Experimental results

## LiNbO3 (at 633 nm, r22 unclamped, absolute value, congruent, doped 2 mol% ZrO2, 298 K)
Measured results
Pockels coefficient: 5 pm/V

## KH2AsO4 (r41, unclamped, 546-633 nm)
Measured results
Pockels coefficient: 12.5 pm/V

## Pb0.92La0.08(Zr0.65Ti0.35)0.98O3 (ceramic, effective linear coefficient r_c)
Measured results
Pockels coefficient: 612 pm/V

## KH2PO4 (component not stated; the one relevant to Pockels cells)
Measured results
Pockels coefficient: 10.6 pm/V